Eg(Gd2SnSe5) = 1.7 eV. The band gap of K2Cu2Sn2Se6 is around 1.04 eV. Another example is strontium tin oxide, with a band gap of 4.16 eV. Li2SrSnS4 is known to have a band gap of 3.1 eV. For Ca3Ir4Sn13, the band gap is zero. The accepted value for the band gap of Li2CdSnS4 is 3.26 eV.